compound, source, highest zone-centre phonon [cm⁻¹]
"ZnO (P63mc, wurtzite, E1(LO), 298 K)", experimental, 590
"Rb6C60 (film, highest Raman-active mode)", experimental, 1483.5
"CoSb3 (Im-3, skutterudite, highest infrared-active F_u mode)", experimental, 275
"GeTe (rhombohedral, A1 mode)", experimental, 123
"MnCl2 (A1g mode, 298 K)", experimental, 234.5
"SrTiO3 (cubic, LO mode, 297 K)", experimental, 823
"CdS (P63mc, wurtzite, E1 LO, 25 K)", experimental, 307
ZnO (E1 (LO)), experimental, 583
"Bi2Te3 (R-3m, A1g Raman mode, bulk, 298 K)", experimental, 134
"ZnS (F-43m, zincblende, LO mode)", experimental, 352
"SnO2 (P42/mnm, rutile, B2g, Raman active)", experimental, 782
HfSe3 (Ag diatomic Se-Se stretch), experimental, 296
"Cu3VS4 (P-43m, cubic, F2 LO mode, 80 K)", experimental, 452.2
"CdIn2S4 (Fd-3m, spinel, Raman, A1g mode)", experimental, 366
"SnO2 (P42/mnm, rutile, B2g Raman)", experimental, 776
"HgIn2Te4 (I-42m, defect stannite, B2 LO mode)", experimental, 189